formula & method & Curie temperature [K] \\
\hline
Gd1.3Ce0.7Fe17 (rhombohedral) & experiment & 293 \\
SrRuO3 & experiment & 164 \\
La0.67Sr0.33MnO3 (film, epitaxial on (001) LaAlO3, -2.0% compressive strain) & experiment & 300 \\
Dy0.5Er0.5Al2 & experiment & 38.2 \\
MnFe2O4 (bulk value) & experiment & 603 \\
La0.8Ca0.1Na0.1MnO3 & experiment & 300 \\
Ni (Fm-3m, fcc) & experiment & 631 \\
SeCuO3 (perovskite) & experiment & 26 \\
GdNi4B & experiment & 35.1 \\
MnFe0.5Cr1.5O4 (spinel) & experiment & 240 \\
La0.7Sr0.3Mn0.9Cr0.1O3 (polycrystal, perovskite) & experiment & 327 \\
Fe16N2 & experiment & 810 \\
Fe90Zr10 (amorphous) & experiment & 238 \\
MnV2O4 (spinel, approximate) & experiment & 56 \\
PbFe12O19 (M-type hexaferrite) & experiment & 724 \\
Ni45Co5Mn36.7In13.3 (austenite (A phase)) & experiment & 387 \\